Laboratory data

Experiment gives K2VF6 (approximate value, for V, 295 K) an effective paramagnetic moment of 1.7 μB.

Experiment gives (NH4)2CrCl4(H2O)2 (approximate, common value for the salt series, for Cr, 90 to 295 K) an effective paramagnetic moment of 4.8 μB.

Experiments find that Li0.07Mn0.93Se (Fm-3m, NaCl type, for Mn) has an effective paramagnetic moment of 5.1 μB.

Experiment gives Cr2O3(H2O)7 (for Cr) an effective paramagnetic moment of 3.9 μB.

Experiment gives ErP (Fm-3m, for Er) an effective paramagnetic moment of 9.3 μB.

Experiment gives Er2S3 (for Er) an effective paramagnetic moment of 9.7 μB.

Experiment gives GdNiIn (Fe2P type, for Gd) an effective paramagnetic moment of 7.3 μB.

Experiments find that Er2(SO4)3(H2O)8 (mean moment, for Er, 220 K) has an effective paramagnetic moment of 9.3 μB.

Experiments find that PdF3 (R-3c, PdF3 type (rhombohedral), per Pd2F6 unit, i.e. per Pd2+ in Pd(II)Pd(IV)F6, for Pd) has an effective paramagnetic moment of 2.9 μB.

Experiment gives MnO (above the Néel temperature, for Mn) an effective paramagnetic moment of 5.9 μB.

Experiments find that Pr0.9Co4Sb10.2Sn1.8 (Im-3, filled skutterudite, for Pr, 100 to 200 K) has an effective paramagnetic moment of 3.4 μB.

Experiments find that ErRhSn (Fe2P type, for Er) has an effective paramagnetic moment of 9.7 μB.

Experiment gives Zr0.9Fe0.1V2 (Fd-3m, Cu2Mg type, after subtracting ZrV2 host susceptibility, for Fe) an effective paramagnetic moment of 4.2 μB.

Experiment gives WCl5 (approximate, for W) an effective paramagnetic moment of 1.1 μB.

Experiment gives Sm2O3 (from susceptibility at T, not Curie-Weiss fit, for Sm, 400 K) an effective paramagnetic moment of 1.8 μB.

Experiments find that K3MoCl6(KCl)4(H2O)6 (for Mo) has an effective paramagnetic moment of 3.2 μB.

Experiments find that Ho2(SO4)3(H2O)8 (from room-temperature susceptibility, Curie law without Weiss constant, for Ho, 298 K) has an effective paramagnetic moment of 10 μB.

Experiments find that Pr2(SO4)3(H2O)8 (from room-temperature susceptibility, Curie law without Weiss constant, for Pr, 298 K) has an effective paramagnetic moment of 3.6 μB.

Experiments find that Pb0.92Mn0.08Se (Curie-Weiss fit 300-650 K, for Mn) has an effective paramagnetic moment of 4.9 μB.

Experiment gives Si0.95Mn0.05C (polycrystal, 3C, for Mn) an effective paramagnetic moment of 0.9 μB.

Experiment gives Co0.5Ga0.5 (per Co atom on Ga site, slow-cooled, for Co) an effective paramagnetic moment of 4.9 μB.

Experiments find that UGeSe (I4/mmm, powder, UGeTe type, susceptibility deviates from Curie-Weiss law, for U) has an effective paramagnetic moment of 3 μB.

Experiment gives TbPd3S4 (Pm-3n, NaPt3O4 type, for Tb) an effective paramagnetic moment of 9.6 μB.

Experiments find that PrO2 (face-centered cubic, for Pr) has an effective paramagnetic moment of 2.5 μB.

Experiments find that K3Co(NO2)6(H2O) (for Co) has an effective paramagnetic moment of 0.79 μB.

Experiments find that Er (P63/mmc, hcp, Curie-Weiss fit above 195 K, for Er) has an effective paramagnetic moment of 9.9 μB.

Experiments find that Fe0.02Co0.98Sb3 (skutterudite, nominal Fe content, for Fe) has an effective paramagnetic moment of 1.5 μB.

Experiment gives GdS (for Gd, 298 K) an effective paramagnetic moment of 7.5 μB.

Experiments find that CrF3 (Curie-Weiss region above about -100 C, for Cr) has an effective paramagnetic moment of 3.9 μB.

Experiments find that K2RuCl5(H2O) (for Ru, 90 K) has an effective paramagnetic moment of 1.9 μB.

Experiment gives WSCl3 (for W) an effective paramagnetic moment of 0.54 μB.

Experiments find that PrBa2Cu3O7 (ceramic, orthorhombic, modified Curie-Weiss fit above 17.8 K, for Pr) has an effective paramagnetic moment of 2.6 μB.